## Sn (body-centred tetragonal)
Measured results
linear thermal expansion coefficient: 20 10⁻⁶/K

## PbMoO4 (I41/a, along a)
Measured results
linear thermal expansion coefficient: 10 10⁻⁶/K

## Pt (8 K)
Measured results
linear thermal expansion coefficient: 0.048 10⁻⁶/K

## Ag (mean, mostly over 0-100 C)
Measured results
linear thermal expansion coefficient: 18.7 10⁻⁶/K

## ZnO (P63mc, wurtzite, in the basal plane, 298 K)
Measured results
linear thermal expansion coefficient: 4.8 10⁻⁶/K

## AlN (P63mc, ceramic, wurtzite, technical-grade ceramic, approximate guide value, 293 to 1273 K)
Measured results
linear thermal expansion coefficient: 6 10⁻⁶/K

## Mn3Zn0.5Ge0.5N (antiperovskite, within negative-expansion window at magnetic transition)
Measured results
linear thermal expansion coefficient: -7.2 10⁻⁶/K

## Tb (α, along a, 298 K)
Measured results
linear thermal expansion coefficient: 9.3 10⁻⁶/K

## Pu (I4/mmm, delta prime, body-centered tetragonal, high-temperature phase, not at room temperature)
Measured results
linear thermal expansion coefficient: -65.6 10⁻⁶/K

## Pd
Measured results
linear thermal expansion coefficient: 11.2 10⁻⁶/K

## SiC (matrix of C-fibre composite)
Measured results
linear thermal expansion coefficient: 4.5 10⁻⁶/K

## Eu (293 K)
Measured results
linear thermal expansion coefficient: 41 10⁻⁶/K

## Sr0.70Sm0.30CoO3 (in air, oxygen-deficient (O3-delta), 1073 to 1273 K)
Measured results
linear thermal expansion coefficient: 25.9 10⁻⁶/K

## MgO (cubic)
Measured results
linear thermal expansion coefficient: 11.5 10⁻⁶/K

## NH4Br (solid, 298 K)
Measured results
linear thermal expansion coefficient: 56.6 10⁻⁶/K

## Al2O3 (corundum, average over directions)
Measured results
linear thermal expansion coefficient: 8.8 10⁻⁶/K

## (NH4)2SO4 (mascagnite, along b, 298 K)
Measured results
linear thermal expansion coefficient: 28.4 10⁻⁶/K

## CaCO3 (aragonite, along principal axis 3, 313 K)
Measured results
linear thermal expansion coefficient: 10 10⁻⁶/K

## Ge (100 K)
Measured results
linear thermal expansion coefficient: 2.4 10⁻⁶/K

## BaSmCo2O6 (double perovskite, oxygen-deficient (O6-delta), linear over whole range, 298 to 1373 K)
Measured results
linear thermal expansion coefficient: 21 10⁻⁶/K

## PrBa0.5Sr0.5Co2O5 (Pm-3m, ceramic, cubic perovskite, mean, oxygen content 5+delta, includes chemical expansion, 323 to 1173 K)
Measured results
linear thermal expansion coefficient: 20.6 10⁻⁶/K

## ThO2 (Fm-3m, fluorite, 293 to 1173 K)
Measured results
linear thermal expansion coefficient: 9.04 10⁻⁶/K

## B2O3 (amorphous, mean coefficient)
Measured results
linear thermal expansion coefficient: 15 10⁻⁶/K

## Si (film, CVD coating on graphite)
Measured results
linear thermal expansion coefficient: 3.3 10⁻⁶/K